Reported measurements

| composition | linear thermal expansion coefficient [10⁻⁶/K], lab-measured |
|---|---|
| CaCO3 (aragonite, along a, 273 K) | 9.9 |
| ZrO2 (293 to 1473 K) | 5.5 |
| Cu (373 K) | 16.7 |
| Cr (electrolytic Cr, annealed at 1000 C, 293 K) | 6.95 |
| Ni (polycrystal, cast and annealed, 99.4% Ni, 293 to 573 K) | 14.3 |
| Be (294 to 811 K) | 16.2 |
| Cd (P63/mmc, hcp, in the basal plane, 293 K) | 20 |
| Mo (nominal average) | 4.9 |
| GaP (773 K) | 6.2 |
| MoB2 | 7.7 |
| AgInSe2 (I-42d, powder, chalcopyrite, average over axes, 301 K) | -0.5 |
| Mg (along a, 293 to 313 K) | 27.1 |